Laboratory data

Ti0.44Al0.56 (Al-rich TiAl) by measurement -> elastic constant C11 186 GPa
CdS (hexagonal, class 6mm) by measurement -> elastic constant C11 91 GPa
CuZn (β-brass) by measurement -> elastic constant C11 130 GPa
CsCl by measurement -> elastic constant C11 37 GPa